Laboratory data

Task: give the experimental result for NaCl (from low-temperature heat capacity at T, calorimetric, 10 K).
Answer: Debye temperature 308 K

Task: give the experimental result for Al (fcc).
Answer: Debye temperature 418 K

Q: What Debye temperature has been measured for ZnSe (cubic)?
A: 270 K.

Task: give the experimental result for AlAs (300 K).
Answer: Debye temperature 450 K